Values from experiment

Task: give the experimental result for Ho1.2Mo6S8 (re-entrant superconductor).
Answer: magnetic order ferromagnetic

Q: What magnetic order has been measured for FeRh (Pm-3m, CsCl, type AM2, transforms to ferromagnetic at 328 K)?
A: antiferromagnetic.